Values from experiment

BiB3O6 (α, 298 K) | lab-measured | piezoelectric coefficient d25 4.3 pC/N